Experimental results

compound & method & optical gap [eV] \\
\hline
BiTeBr (E parallel to c) & experiment & 0.6 \\
SnS2 (P-3m1, film, CdI2 type, direct-gap extrapolation, sulphurised at 400 C, absorbance Tauc plot) & experiment & 2.3 \\
SnO2 & experiment & 3.5 \\
Bi2Te2.79Se0.21 (film, 3.4e+19 carriers per cm³, n-type, absorption edge not corrected for Burstein-Moss shift, FTIR transmission, 298 K) & experiment & 0.2 \\
Ga2Te3 (film, optical absorption edge) & experiment & 1.3 \\
La2SrFe1.8Cr0.2O7 (sol-gel (Pechini) prepared photocatalyst) & experiment & 1.7 \\
WS2 (monolayer, A exciton energy, absorbance, 10 K) & experiment & 2.1 \\
Si (amorphous, film, hydrogenated a-Si:H, glow discharge at 250 C, 1981 film, Tauc plot) & experiment & 1.6 \\
WO3 (amorphous, film, evaporated film, slightly substoichiometric, approximate, optical absorption) & experiment & 3.3 \\
La0.6Al0.4FeO3 (powder, direct-gap extrapolation, UV-visible absorption) & experiment & 2.2 \\
NdSF (tetragonal, PbFCl type, diffuse reflectance) & experiment & 2.6 \\
Ge25Se75 (amorphous, film, evaporated, as-deposited, Tauc plot) & experiment & 2.0 \\
LuFeO3 (powder, orthorhombic, direct, UV-vis Tauc plot) & experiment & 2.1 \\
Ba0.5Sr0.5TiO3 (film) & experiment & 4.0 \\
ZnO (film, direct, Al-doped, sputtered at high oxygen flow, transmission and reflection) & experiment & 3.3 \\
C (film, diamond-like amorphous carbon, pulsed laser-arc, deposited at 150 C, 25% sp3, partly graphitised) & experiment & 0.7 \\
Ga2O3 (C2/m, film, β, Tauc plot) & experiment & 4.9 \\
CdS (film, cubic, annealed at 150 C, 150 nm thick, 298 K) & experiment & 2.4 \\
Ba2Si5N8 (reflection spectrum) & experiment & 4.0 \\
MnO2 (powder, indirect Tauc exponent, amorphous to weakly crystalline mesoporous powder, diffuse reflectance Tauc plot, 298 K) & experiment & 1.7 \\
LiZnP (F-43m, half-Heusler) & experiment & 2.0 \\
WS2 (monolayer, neutral A exciton emission peak, on SiO2/Si, photoluminescence, 298 K) & experiment & 2.0 \\
In2O3 (film, sprayed, undoped or lightly Eu-doped) & experiment & 4.1 \\
Bi4Ti2.85V0.15O12 (Aea2, powder, Aurivillius, VO2 impurity present, nominal composition, diffuse reflectance, 298 K) & experiment & 2.8 \\